Al0.3Ga0.7As (film, acceptor, approximate, for Zn) was studied experimentally, and its defect level above the valence band equals 30 meV.
As measured, Ge (for Ni) is found to have a defect level above the valence band of 230 meV.
Ge (acceptor ionization energy, for Be) was studied experimentally, and its defect level above the valence band equals 25 meV.
As measured, GaAs (acceptor, ground state 1S3/2, low temperature, epitaxial layers, for C) is found to have a defect level above the valence band of 26 meV.
As measured, InP (shallow acceptor, for Zn) is found to have a defect level above the valence band of 47 meV.
As measured, CuInSe2 (acceptor, from free-to-bound line with gap 1.058 eV, for Cu on In antisite, 1.5 K) is found to have a defect level above the valence band of 86 meV.
As measured, SiC (6H, shallow acceptor, for Al) is found to have a defect level above the valence band of 240 meV.
As measured, ZnSe (shallow substitutional acceptor, for Li) is found to have a defect level above the valence band of 115 meV.